{"formula": "CuCl (γ)", "source": "experimental", "static permittivity": 7.9}
{"formula": "Al2O3 (polycrystal, alumina)", "source": "experimental", "static permittivity": 9.4}
{"formula": "Si (at 750 MHz, 300 K)", "source": "experimental", "static permittivity": 11.9}
{"formula": "MgFe2O4 (ceramic, at 6.6 cm wavelength, sintered 1200 C, quenched)", "source": "experimental", "static permittivity": 9.66}
{"formula": "Bi0.4633Na0.39K0.0733Ba0.0733TiO3 (ceramic, poled, free (constant stress), eps33)", "source": "experimental", "static permittivity": 883}
{"formula": "Li2MgTiO4 (ceramic, rock salt, at 9.86 GHz)", "source": "experimental", "static permittivity": 17.25}
{"formula": "Ca2EuTaO6 (ceramic, microwave frequency)", "source": "experimental", "static permittivity": 27}
{"formula": "AlAs (F-43m, zincblende)", "source": "experimental", "static permittivity": 10.16}
{"formula": "SrLaAlO4 (tetragonal, K2NiF4 type, one of two listed values)", "source": "experimental", "static permittivity": 20.02}
{"formula": "LiNbO3 (along a)", "source": "experimental", "static permittivity": 84.1}
{"formula": "CuCl (F-43m, zincblende)", "source": "experimental", "static permittivity": 6.3}
{"formula": "Al2O3 (ceramic, α, at 1 GHz, second 99.5% pure grade, bulk density 3.87 g/cm3, 298 K)", "source": "experimental", "static permittivity": 9.3}
{"formula": "Nb2O5 (amorphous, film, anodic oxide film)", "source": "experimental", "static permittivity": 41}
{"formula": "Na0.99Ca0.01Al1.01Si2.99O8 (albite, radio frequencies, natural mineral)", "source": "experimental", "static permittivity": 5.45}
{"formula": "KAl2(AlSi3O10)(OH)2 (muscovite, ruby mica, at 10 MHz to 3 GHz, 298 K)", "source": "experimental", "static permittivity": 5.4}
{"formula": "BaTiO3 (largest tensor component, ferroelectric)", "source": "experimental", "static permittivity": 2900}
{"formula": "BaTiO3 (single-domain, along c)", "source": "experimental", "static permittivity": 129}
{"formula": "Al2O3 (ceramic, 99.5% pure alumina substrate)", "source": "experimental", "static permittivity": 9.8}
{"formula": "PbSO4", "source": "experimental", "static permittivity": 15}
{"formula": "SiO2 (amorphous, silica glass, transparent silica glass, at 1 MHz)", "source": "experimental", "static permittivity": 3.7}
{"formula": "Sr3TaGa3Si2O14 (langasite type, along a, 298 K)", "source": "experimental", "static permittivity": 11.8}
{"formula": "NH4Cl (solid, at 1 MHz, 293 K)", "source": "experimental", "static permittivity": 7}
{"formula": "Lu2O3 (film, thin film)", "source": "experimental", "static permittivity": 12}
{"formula": "Cu2S (chalcocite, real part at 0.915 GHz, lossy mineral sample, 473 K)", "source": "experimental", "static permittivity": 15.44}